Ta2N (P63/mmc, hexagonal) by measurement -> linear thermal expansion coefficient 5.2 10⁻⁶/K